Reported measurements

formula	elastic constant C11 (experimental) [GPa]
MnO (Fm-3m, rocksalt, 298 K)	223